- Ni10Pd7S15 (Pm-3m): unit cell (measured) a = 9.872 Å
- Cu7SiS5I (cubic): unit cell (measured) a = 9.946 Å